Measured properties

[lab-measured] TlI (Pm-3m, CsCl type): unit cell = a = 4.21 Å
[lab-measured] Ga2S3 (β): unit cell = a = 3.678 Å, c = 6.016 Å
[lab-measured] C (graphite, 298 K): unit cell = a = 2.461 Å, c = 6.704 Å
[lab-measured] CuInSe2 (chalcopyrite): unit cell = a = 5.782 Å
[lab-measured] K2TcF6 (P-3m1, K2GeF6 type): unit cell = a = 5.807 Å, c = 4.645 Å
[lab-measured] P4S10 (triclinic): unit cell = a = 9.07 Å, b = 9.18 Å, c = 9.19 Å
[lab-measured] Na3Sb (P63/mmc, D0_18): unit cell = a = 5.366 Å, c = 9.515 Å
[lab-measured] SiO2 (P63/mmc, β-tridymite): unit cell = a = 5.046 Å, c = 8.234 Å
[lab-measured] Ba (cI2): unit cell = a = 5.025 Å
[lab-measured] Pb3CoTa2O9 (perovskite, 298 K): unit cell = a = 4.01 Å
[lab-measured] Cd2Sb6S11: unit cell = a = 3.918 Å, b = 9.599 Å, c = 12.497 Å
[lab-measured] PdAl3 (PdAl3 type, orthorhombic): unit cell = a = 7.085 Å, b = 7.531 Å, c = 5.087 Å
[lab-measured] (La0.925Ba0.075)2CuO4 (I4/mmm, K2NiF4 type, tetragonal): unit cell = c = 13.31 Å
[lab-measured] HfRe2 (P63/mmc, MgZn2 type (C14)): unit cell = a = 5.249 Å, c = 8.593 Å
[lab-measured] YbVO4 (I41/amd): unit cell = a = 7.043 Å, c = 6.247 Å
[lab-measured] Cu3SbS4 (F-43m, film, zinc blende, disordered phase): unit cell = a = 5.28 Å